compound, source, ferroelectric Curie temperature [K]
Ba2NaNb4.25Ta0.75O15 (tungsten bronze), measured, 707